| formula | unit cell, experimental |
|---|---|
| ZrNBr (α, FeOCl type) | a = 4.116 Å, b = 3.581 Å, c = 8.701 Å |
| La0.4Ca0.6MnO3 (powder, cubic perovskite, doubled pseudo-cell, 77% of Mn as Mn4+, 298 K) | a = 7.538 Å |
| Am2S3 (I-43d, D7_3) | a = 8.434 Å |
| Cr3C2 | a = 11.47 Å, b = 5.545 Å, c = 2.83 Å |
| Ni10P3Sn (powder, T1, Ni10P3Sn type) | c = 9.624 Å |
| Rh(NH3)5Cl3 | b = 10.5 Å |
| NaCl | a = 5.63 Å |
| Cs2MoO4 (powder, β-K2SO4 type, Pmcn setting) | a = 6.551 Å, b = 11.586 Å, c = 8.499 Å |